By experiment, one obtains for NbPRh (C37-oP12 (Co2Si type)) a superconducting temperature of 4.08 K.